Values from experiment

By experiment, one obtains for ZnSe (second donor level (+/++) of double donor, tetrahedral site surrounded by Se, approximate, for Zn interstitial) a defect level below the conduction band of 0.9 eV.

Measurements on Si (diamond, acceptor, C_i(-/0), for interstitial C) yield a defect level below the conduction band of 0.1 eV.

By experiment, one obtains for Si (donor, neutral Se pair (C-center), for Se pair) a defect level below the conduction band of 0.19 eV.

By experiment, one obtains for GaP (F-43m, zincblende, donor, Ga site, for Ge) a defect level below the conduction band of 0.204 eV.

By experiment, one obtains for GaAs (shallow donor, activation energy, for Se) a defect level below the conduction band of 0.005 eV.

Measurements on Si (acceptor, for Co, 220 to 300 K) yield a defect level below the conduction band of 0.53 eV.

By experiment, one obtains for Si (electron-irradiated n-type, for phosphorus-vacancy pair (E-center)) a defect level below the conduction band of 0.471 eV.

By experiment, one obtains for Si (electron trap, quenched, for Ni) a defect level below the conduction band of 0.14 eV.